Some typical values of the gap are 1.9 eV for CuNb2O6 and 0.95 eV for CuInTe2.